Cu (pure, 293 K) by measurement -> thermal conductivity 396.6 W/(m K)
Cr (273 K) by measurement -> thermal conductivity 96.5 W/(m K)
Si (film, p-type polysilicon, resistivity 2.214 mohm cm, 300 K) by measurement -> thermal conductivity 31.2 W/(m K)
Ca0.93Fe4Sb12 (filled skutterudite, average over 300-800 K, 300 to 800 K) by measurement -> thermal conductivity 3.4 W/(m K)
SiC (ceramic, typical recommended value, 373 K) by measurement -> thermal conductivity 70 W/(m K)
BeO (ceramic, 99% BeO ceramic, 298 K) by measurement -> thermal conductivity 240 W/(m K)
MgF2 (P42/mnm, rutile, along a, 300 K) by measurement -> thermal conductivity 30 W/(m K)
NbN (Fm-3m, NaCl type) by measurement -> thermal conductivity 16 W/(m K)
Pu0.934Ga0.066 (δ, 298 K) by measurement -> thermal conductivity 7.46 W/(m K)
U (polycrystal, 200 K) by measurement -> thermal conductivity 25 W/(m K)
(BiS)1.2(TiS2)2 (ceramic, misfit layer compound, lattice part, n-type, spark plasma sintered, 700 K) by measurement -> thermal conductivity 0.3 W/(m K)
ZnGa2O4 (Fd-3m, spinel, 298 K) by measurement -> thermal conductivity 22.1 W/(m K)